Reported measurements

formula & method & electron mobility [cm²/(V s)] \\
\hline
In2O3 (film, 4.3e+20 carriers per cm³, Ti-doped, pulsed laser deposited on sapphire at 600 C) & experiment & 159 \\
In0.53Ga0.47As (film, undoped LPE layer, Hall, 300 K) & experiment & 10200 \\
SnO2 (film, 3e+20 carriers per cm³, Sb-doped, magnetron sputtered at 400 C) & experiment & 10 \\
GaN (film, 3.3e+17 carriers per cm³, n-type, HVPE-grown epilayer, Hall) & experiment & 258 \\